Task: give the experimental result for Cu2SiSe3 (β, monoclinic).
Answer: monoclinic angle β 107.67 °

Q: What monoclinic angle β has been measured for CuPb4(SO4)O2(OH)4(H2O) (elyite)?
A: 100.45 °.

Task: give the experimental result for CsInP2O7.
Answer: monoclinic angle β 104.74 °

Task: give the experimental result for LiYb(WO4)2 (monoclinic, wolframite-related).
Answer: monoclinic angle β 93.4 °

Q: What monoclinic angle β has been measured for NbPt3 (β, mP48)?
A: 90.5 °.

Q: What monoclinic angle β has been measured for Cu0.5Ag2.3Pb0.4Bi6.8S12 (benjaminite)?
A: 103.3 °.

Task: give the experimental result for Hg2(NO3)2(H2O)2.
Answer: monoclinic angle β 103.8 °

Task: give the experimental result for Ba5Si8O21 (monoclinic).
Answer: monoclinic angle β 98.146 °

Q: What monoclinic angle β has been measured for Na4Hf(SO4)4(H2O)2?
A: 92.09 °.

Q: What monoclinic angle β has been measured for Ca2Mg5Si8O22(OH)2 (tremolite)?
A: 104.7 °.

Task: give the experimental result for CrI2 (CrI2(I), monoclinic).
Answer: monoclinic angle β 115.52 °

Task: give the experimental result for BaSr2Mn2Si4O14 (taikanite).
Answer: monoclinic angle β 93.25 °

Task: give the experimental result for CaAl2Si4O12(H2O)3.5 (laumontite (leonhardite), partially dehydrated, 14 H2O per cell).
Answer: monoclinic angle β 112 °

Q: What monoclinic angle β has been measured for KAl(SO4)2(H2O)11 (kalinite)?
A: 98.79 °.

Q: What monoclinic angle β has been measured for Nb2PdSe6 (powder)?
A: 113.48 °.

Q: What monoclinic angle β has been measured for NaCoBP2O8(H2O) (monoclinic)?
A: 107.37 °.